Researchers measured SiC (P63mc, 6H, n-type, N-doped 3.3e17 cm-3, chemically etched basal face, evaporated Au, zero-bias image-force lowering subtracted, with Au, 300 K) and found that its Schottky barrier for electrons is 1.41 eV.
When GaAs (n-type, after 900 C 10 s anneal, with ZrN) is measured, the Schottky barrier for electrons is 0.92 eV.
Researchers measured SiC (P63mc, (0001) face, 6H, n-type, Si-face, as-deposited contact, with Ni) and found that its Schottky barrier for electrons is 1.5 eV.
When Si ((111) face, n-type, cleaved surface, with Ag) is measured, the Schottky barrier for electrons is 0.79 eV.
When GaN (approximate, n-type, vertical Schottky diode, with Ni) is measured, the Schottky barrier for electrons is 1 eV.
When ZnSe (n-type; average where reported values spread, with Au, 300 K) is measured, the Schottky barrier for electrons is 1.51 eV.
Researchers measured Si ((111) face, type-B epitaxial interface, n-type, laterally homogeneous, with NiSi2, 298 K) and found that its Schottky barrier for electrons is 0.79 eV.
Researchers measured SiC (P63mc, (0001) face, 4H, as deposited, with Pd) and found that its Schottky barrier for electrons is 1.18 eV.
Researchers measured GaAs (n-type, NH4OH:H2O cleaned, as-deposited contact, with Mn) and found that its Schottky barrier for electrons is 0.77 eV.
Researchers measured SiC (F-43m, 3C, as-deposited contact, with Pt) and found that its Schottky barrier for electrons is 0.95 eV.
When InP ((100) face, n-type, chemically etched, heated in vacuum before metallization, with Al, 300 K) is measured, the Schottky barrier for electrons is 0.3 eV.
Researchers measured Si (n-type Si, with YSi1.7) and found that its Schottky barrier for electrons is 0.39 eV.
Researchers measured SiC (4H, n-type, apparent barrier, ideality factor 1.20, with Pd, 800 K) and found that its Schottky barrier for electrons is 2.27 eV.
Researchers measured Si (with Pt2Si) and found that its Schottky barrier for electrons is 0.78 eV.
When Si (n-type, with MoSi2) is measured, the Schottky barrier for electrons is 0.55 eV.
Researchers measured AgInSe2 (with Ni) and found that its Schottky barrier for electrons is 0.6 eV.
When CdS (n-type, highest reported value, with Au, 300 K) is measured, the Schottky barrier for electrons is 0.78 eV.
Researchers measured Ge (with Pb, 300 K) and found that its Schottky barrier for electrons is 0.38 eV.
Researchers measured Ge (n-type, with Au, 298 K) and found that its Schottky barrier for electrons is 0.61 eV.
Researchers measured CdSe (n-type, with Au, 300 K) and found that its Schottky barrier for electrons is 0.49 eV.
Researchers measured Al2O3 (film, lower-barrier electrode of Al-Al2O3-Al tunnel structure, oxide 20-40 A, under bias, no image-force correction, with Al) and found that its Schottky barrier for electrons is 1.42 eV.
Researchers measured SiC (P63mc, 6H, n-type, annealed at 500-900 C, with CoSi2) and found that its Schottky barrier for electrons is 0.96 eV.
Researchers measured ZnO (nonpolar face, vacuum-cleaved, with Pd) and found that its Schottky barrier for electrons is 0.68 eV.
When SiC (P63mc, 4H, n-type, unannealed contact, with Ta) is measured, the Schottky barrier for electrons is 1.1 eV.